Consider K₃Ta₃Si₂O₁₃, which has a band gap of about 4.1 eV. For Ir₄Lu₅Si₁₀, the band gap is zero.